- InCl2: heat of fusion (measured) 15 kJ/mol
- CsBO2: heat of fusion (measured) 27 kJ/mol